Reported measurements

[experimental] Ca2Yb3(SiO4)2(PO4)O (apatite): unit cell = a = 9.19 Å, c = 6.72 Å
[experimental] NbSi2 (hexagonal): unit cell = a = 4.795 Å
[experimental] KCl (Fm-3m, rock-salt, extrapolated to 0 K, 0 K): unit cell = a = 6.23 Å
[experimental] MnCrF5 (monoclinic, 298 K): unit cell = a = 8.586 Å, b = 6.291 Å, c = 7.381 Å
[experimental] Te (A8, 293 K): unit cell = a = 4.45 Å
[experimental] Sr2Co2O5 (brownmillerite, average cell over microdomains, disordered chains): unit cell = a = 5.464 Å, b = 15.649 Å, c = 5.567 Å
[experimental] Al2O3 (trigonal): unit cell = a = 4.758 Å, c = 12.991 Å
[experimental] Ag2In2SiS6 (monoclinic): unit cell = b = 7.173 Å
[experimental] Ca(UO2)2(PO4)2(H2O)10 (I4/mmm, autunite): unit cell = a = 6.989 Å, c = 20.63 Å
[experimental] Tl2AgCu2As3S7 (gabrielite): unit cell = a = 12.138 Å, b = 12.196 Å, c = 15.944 Å
[experimental] Ca2MnO3.75F0.25 (I4/mmm, K2NiF4 type): unit cell = a = 3.712 Å, c = 12.01 Å
[experimental] Li (α (bcc), 293 K): unit cell = a = 3.502 Å
[experimental] Ga0.53In0.47As (300 K): unit cell = a = 5.845 Å
[experimental] Pb(Yb0.5Nb0.5)O3 (perovskite): unit cell = a = 4.15 Å
[experimental] Pt (Fm-3m, fcc, 100 K): unit cell = a = 3.917 Å
[experimental] Ca2AlNbO6: unit cell = a = 5.377 Å, b = 5.415 Å, c = 7.626 Å
[experimental] Pb0.5Th0.5VO4 (huttonite): unit cell = a = 6.96 Å, b = 7.25 Å, c = 6.75 Å
[experimental] K2GeF6 (hexagonal): unit cell = a = 5.62 Å, c = 4.65 Å
[experimental] Ba7.668Ga15.549Mg0.012Sn30.771 (I-43m, type-VIII clathrate, 300 K): unit cell = a = 11.599 Å
[experimental] Pb0.91La0.09(Zr0.65Ti0.35)0.9775O3 (film, pseudo-cubic perovskite, pseudo-cubic cell, sol-gel film on Pt-coated Si, minor pyrochlore): unit cell = a = 4.059 Å
[experimental] Ho2Rh3Ge5 (Lu2Co3Si5 type): unit cell = a = 9.93 Å, b = 11.976 Å, c = 5.813 Å
[experimental] CaMnO3 (GdFeO3 type): unit cell = a = 5.281 Å, b = 7.454 Å, c = 5.276 Å
[experimental] Sr(Co0.5U0.5)O3 ((NH4)3FeF6 type): unit cell = a = 8.19 Å
[experimental] Co4Nb3B7: unit cell = a = 3.202 Å, b = 18.432 Å, c = 8.917 Å
[experimental] Cs (Im-3m, bcc, 293 K): unit cell = a = 6.16 Å
[experimental] Sr6Mg23 (Fm-3m, Th6Mn23 type): unit cell = a = 14.91 Å
[experimental] VC (293 K): unit cell = a = 4.182 Å
[experimental] BCl3 (P63, hexagonal): unit cell = a = 6.08 Å, c = 6.55 Å
[experimental] CaTiO3 (perovskite): unit cell = a = 5.383 Å, b = 5.446 Å, c = 7.645 Å
[experimental] SnHo3C (Pm-3m, cubic antiperovskite): unit cell = a = 4.829 Å
[experimental] SiC (α, hexagonal): unit cell = a = 3.082 Å
[experimental] AgI (P63mc, wurtzite, 298 K): unit cell = a = 4.599 Å, c = 7.524 Å